Values from experiment

In the laboratory, MgO (Fm-3m, periclase, 298 K) shows a standard entropy of 6.4 cal/(mol K).
In the laboratory, Ag2WO4 (298 K) shows a standard entropy of 49 cal/(mol K).
According to lab measurements, Si (298 K) has a standard entropy of 4.5 cal/(mol K).
According to lab measurements, NH4H2AsO4 (298 K) has a standard entropy of 41 cal/(mol K).